When Al0.72Ga0.28N (film) is measured, the bulk plasmon energy is 20.35 eV.
When C (amorphous, film, tetrahedral amorphous carbon, deposited without added hydrogen, 82% sp3) is measured, the bulk plasmon energy is 29.8 eV.
When C (Fd-3m, diamond, crystalline) is measured, the bulk plasmon energy is 34 eV.
Researchers measured Ga2O3 and found that its bulk plasmon energy is 21.2 eV.
Researchers measured As (amorphous, maximum of Im(-1/eps) from optical data) and found that its bulk plasmon energy is 17.8 eV.
When In (In islands on sputtered InP surface) is measured, the bulk plasmon energy is 11.7 eV.
Researchers measured Sr and found that its bulk plasmon energy is 8 eV.
When Al2O3 is measured, the bulk plasmon energy is 25 eV.
Researchers measured NiAl (film) and found that its bulk plasmon energy is 17.8 eV.
When Si is measured, the bulk plasmon energy is 16.9 eV.
When C (P63/mmc, Bernal graphite, sigma plasmon, long wavelength) is measured, the bulk plasmon energy is 25 eV.
When Cs is measured, the bulk plasmon energy is 2.8 eV.